Measured properties

In the laboratory, RbBF4 shows a formation enthalpy of -1880 kJ/mol. In the laboratory, Sc2O3 (298 K) shows a formation enthalpy of -1906.7 kJ/mol. In the laboratory, TiO (298 K) shows a formation enthalpy of -565 kJ/mol. According to lab measurements, Fe3O4 (α, 298 K) has a formation enthalpy of -1116.7 kJ/mol. According to lab measurements, KNO3 (rhomb, 298 K) has a formation enthalpy of -494.5 kJ/mol. In the laboratory, AlPO4 (berlinite, hexagonal, 298 K) shows a formation enthalpy of -1734 kJ/mol. According to lab measurements, Mg2SiO4 (Pnma, forsterite, 298 K) has a formation enthalpy of -2170 kJ/mol. According to lab measurements, CoAs has a formation enthalpy of -56.9 kJ/mol. According to lab measurements, KBH4 has a formation enthalpy of -226.77 kJ/mol. In the laboratory, HfC (298 K) shows a formation enthalpy of -230.1 kJ/mol. In the laboratory, Pb2SiO4 (298 K) shows a formation enthalpy of -1363.1 kJ/mol. In the laboratory, TiN (298.15 K) shows a formation enthalpy of -337.6 kJ/mol. According to lab measurements, (NH4)2HPO4 (monoclinic, 298 K) has a formation enthalpy of -1566 kJ/mol. In the laboratory, Ni3S2 (heazlewoodite, 298.15 K) shows a formation enthalpy of -202.92 kJ/mol. In the laboratory, NaHg (298 K) shows a formation enthalpy of -43 kJ/mol. According to lab measurements, NaBH4 (298 K) has a formation enthalpy of -183.38 kJ/mol. According to lab measurements, InI3 (298 K) has a formation enthalpy of -249.1 kJ/mol. In the laboratory, LiH (298 K) shows a formation enthalpy of -90.37 kJ/mol. In the laboratory, Gd2WO6 shows a formation enthalpy of -2824 kJ/mol. In the laboratory, LuI3 (298 K) shows a formation enthalpy of -556.5 kJ/mol. In the laboratory, Y2O3 (C-type) shows a formation enthalpy of -1905 kJ/mol. In the laboratory, HgS (red, 298 K) shows a formation enthalpy of -53.3 kJ/mol. According to lab measurements, BeI2 (tetragonal, 298 K) has a formation enthalpy of -188.7 kJ/mol. According to lab measurements, AlN has a formation enthalpy of -336 kJ/mol. According to lab measurements, HgO (yellow, 298 K) has a formation enthalpy of -90.435 kJ/mol. According to lab measurements, P4O10 (298 K) has a formation enthalpy of -3110 kJ/mol. According to lab measurements, CrO3 has a formation enthalpy of -586.1 kJ/mol. In the laboratory, ZnO shows a formation enthalpy of -349.6 kJ/mol. According to lab measurements, HgI2 (red, tetragonal, 298 K) has a formation enthalpy of -105.4 kJ/mol. According to lab measurements, CeAl4 (298 K) has a formation enthalpy of -175.73 kJ/mol. According to lab measurements, MgH2 (298 K) has a formation enthalpy of -76.1 kJ/mol. According to lab measurements, Ag2S (α-orthorhombic, 298 K) has a formation enthalpy of -32.59 kJ/mol.